- Si: bulk plasmon energy (measured) 17 eV
- Pd (film, volume plasmon from optical data, not electron energy loss): bulk plasmon energy (measured) 7.6 eV
- As (amorphous): bulk plasmon energy (measured) 17 eV
- Ag (film, volume loss, 400 A film between carbon layers): bulk plasmon energy (measured) 3.8 eV
- C (amorphous, tetrahedral amorphous carbon): bulk plasmon energy (measured) 30 eV
- KCl: bulk plasmon energy (measured) 14 eV
- Mg: bulk plasmon energy (measured) 11 eV
- MgO (valence-band plasmon, assignment tentative): bulk plasmon energy (measured) 22 eV
- Na (film): bulk plasmon energy (measured) 5.8 eV
- V2O3 (298 K): bulk plasmon energy (measured) 22 eV
- Mg (polycrystal): bulk plasmon energy (measured) 11 eV
- In (small In islands on ion-bombarded InP surface): bulk plasmon energy (measured) 12 eV
- As2S3 (amorphous): bulk plasmon energy (measured) 19 eV
- Mn (film): bulk plasmon energy (measured) 20 eV
- Ge (Fd-3m, diamond, maximum of -Im(1/eps) from optical data): bulk plasmon energy (measured) 16 eV
- C (amorphous, sigma + pi valence plasmon): bulk plasmon energy (measured) 25 eV